compound & method & Debye temperature [K] \\
\hline
Si (from specific heat at this temperature, calorimetric, 300 K) & experiment & 643 \\
Tc (298 K) & experiment & 422 \\
Zn (low-temperature limit, approximate) & experiment & 327 \\
La & experiment & 131 \\
Be (for T near half the Debye temperature, calorimetric) & experiment & 940 \\
ZnF2 (P42/mnm, rutile, Hill average of single-crystal constants, elastic, 298 K) & experiment & 416.9 \\
K (calorimetric) & experiment & 94 \\
La1.83Sr0.17CuO4 (ceramic, unirradiated, calorimetric) & experiment & 365 \\
C (Fd-3m, diamond, calorimetric) & experiment & 2219 \\
Sc & experiment & 359 \\
NbN0.63C0.27 (Fm-3m, B1, computed per mole of metal atoms, not per mole of all atoms, calorimetric) & experiment & 371 \\
Si (diamond) & experiment & 658 \\